Reported measurements

LiIO3 (along c, 400 K) was studied experimentally, and its linear thermal expansion coefficient equals 51 10⁻⁶/K.
As measured, La2O3 (300 to 473 K) is found to have a linear thermal expansion coefficient of 8.45 10⁻⁶/K.
As measured, TlInSe2 (polycrystal, TlSe type, one third of volume expansion coefficient, 290 K) is found to have a linear thermal expansion coefficient of 9.65 10⁻⁶/K.
As measured, Pt (mean up to 100 C) is found to have a linear thermal expansion coefficient of 8.9 10⁻⁶/K.